Reported measurements

[experimental] Sm2HfS5 (orthorhombic): unit cell = a = 11.434 Å, b = 7.272 Å, c = 7.896 Å
[experimental] Ca6Si2O7(OH)6 (P-3, jaffeite): unit cell = a = 10.026 Å, c = 7.482 Å
[experimental] Al3(OH)5((UO2)(PO4))4(H2O)5 (triangulite): unit cell = a = 10.39 Å, b = 10.56 Å, c = 8.82 Å
[experimental] Al2SiO5 (kyanite): unit cell = a = 7.09 Å, c = 5.56 Å
[experimental] InSnCo3S2 (rhombohedral): unit cell = a = 5.32 Å
[experimental] NbAl3 (tetragonal): unit cell = a = 3.845 Å, c = 8.601 Å
[experimental] GdCrB4 (298 K): unit cell = c = 3.494 Å
[experimental] YBa2Cu3O6.9 (orthorhombic 123): unit cell = a = 3.83 Å, b = 3.89 Å, c = 11.7 Å
[experimental] Na0.58WO3 (powder, Na content inferred from lattice constant calibration curve): unit cell = a = 3.832 Å
[experimental] CuTbPbS3 (orthorhombic): unit cell = a = 3.941 Å, b = 12.885 Å, c = 10.262 Å
[experimental] YbI2 (P-3m1, CdI2 type (C6)): unit cell = a = 4.48 Å, c = 6.96 Å
[experimental] Bi2PdO4 (P4/ncc, tetragonal, Bi2CuO4 type): unit cell = a = 8.621 Å
[experimental] Fe3C (cementite (D0_11)): unit cell = a = 4.52 Å, b = 5.09 Å, c = 6.75 Å
[experimental] V2PC (211 MAX phase): unit cell = a = 3.077 Å, c = 10.91 Å
[experimental] KUF6: unit cell = a = 7.96 Å, b = 11.46 Å, c = 5.61 Å
[experimental] Bi5Ti3FeO15: unit cell = a = 5.455 Å, b = 5.445 Å, c = 41.31 Å
[experimental] Ca (α, cF4, 298 K): unit cell = a = 5.588 Å
[experimental] YbPO4 (I41/amd, zircon): unit cell = a = 6.824 Å, c = 5.98 Å
[experimental] LiAlO2 (tetragonal): unit cell = a = 5.169 Å, c = 6.267 Å
[experimental] Cu3AsS4 (I-42m, luzonite): unit cell = a = 5.332 Å
[experimental] (NH4)2.8H0.9Mo9.4V3.6O40Bi2 (Fd-3m, epsilon-Keggin-based cubic framework, approximate value): unit cell = a = 19.66 Å
[experimental] TbIr4B4 (P42/n, NdCo4B4 type): unit cell = a = 7.557 Å, c = 3.979 Å
[experimental] Tl2PtCl6 (Fm-3m, K2PtCl6 type): unit cell = a = 9.775 Å
[experimental] Dy0.7B12.33Si3 (R-3m, nominal formula; later refined as containing carbon): unit cell = a = 10.078 Å, c = 16.465 Å